## YBa2Cu3O7 (Pmmm, orthorhombic, Cu(1)-O(1) bond, for Cu-O)
Experimental results
bond length: 1.8 Å

## TiO2 (P42/mnm, ceramic, rutile, average over the octahedron's bonds, for Ti-O)
Experimental results
bond length: 2 Å

## Ca3Si3O9 (wollastonite-Tc, average over Ca-O polyhedra, refined structure, for Ca-O)
Experimental results
bond length: 2.4 Å

## Ce (for Ce-Ce, 298 K)
Experimental results
bond length: 3.6 Å

## H2O (ice Ic, for O-O)
Experimental results
bond length: 2.8 Å

## H2O (I41/amd, ice VIII, nonbonded neighbours, for O-O)
Experimental results
bond length: 2.8 Å

## CuAl2 (I4/mcm, CuAl2 type (C16), for Cu-Al)
Experimental results
bond length: 2.6 Å

## Na3UF8 (for U-F)
Experimental results
bond length: 2.2 Å

## (NH4)6Mo7O24(H2O)4 (mean, Mo to terminal O, for Mo-O)
Experimental results
bond length: 1.7 Å

## BaNiNd2O5 (Immm, shortest of three distances, for Nd-O)
Experimental results
bond length: 2.4 Å

## As4S4 (P21/c, pararealgar, shortest intramolecular, for As-S)
Experimental results
bond length: 2.2 Å

## RhSb (MnP type, for Rh-Sb)
Experimental results
bond length: 2.7 Å

## Y3Si3O10(OH) (P21/c, monoclinic, P21/n, average over 8-coordinate Y3 site, for Y-O)
Experimental results
bond length: 2.4 Å

## BaCl2 (Pnma, PbCl2 type, mean over 9-coordinate shell, for Ba-Cl)
Experimental results
bond length: 3.2 Å

## S3N2Cl2 (P21, S2-S3 bond in ring cation, for S-S)
Experimental results
bond length: 2.1 Å

## I2O5 (shortest listed I-O bond, at I1, for I-O)
Experimental results
bond length: 1.8 Å